Reported measurements

Q: What monoclinic angle β has been measured for KFe(SO4)2(H2O)2 (krausite)?
A: 102.8 °.

Q: What monoclinic angle β has been measured for VNH4HP3O10?
A: 111.6 °.

Task: give the experimental result for ZnWO4 (wolframite, Yb-doped laser crystal).
Answer: monoclinic angle β 90.05 °

Task: give the experimental result for Al(OH)3 (bayerite).
Answer: monoclinic angle β 90.26 °

Q: What monoclinic angle β has been measured for BaV2(HPO4)4(H2O)?
A: 117.91 °.

Task: give the experimental result for Cd4SiS6 (monoclinic).
Answer: monoclinic angle β 110.2 °

Q: What monoclinic angle β has been measured for Ca3SiO5 (alite M3)?
A: 94.137 °.

Q: What monoclinic angle β has been measured for HgTlAsS3 (christite)?
A: 96.71 °.

Task: give the experimental result for Ni49.9Mn28.5Ga21.6 (polycrystal, 7M martensite, as-spun fibre, 263 K).
Answer: monoclinic angle β 93.6 °

Q: What monoclinic angle β has been measured for Tb(OH)2Cl (1s monoclinic)?
A: 109.67 °.

Q: What monoclinic angle β has been measured for KMgSO4Cl(H2O)3 (kainite)?
A: 95 °.

Task: give the experimental result for Mg3(PO4)2 (γ-Zn3(PO4)2 type).
Answer: monoclinic angle β 94.05 °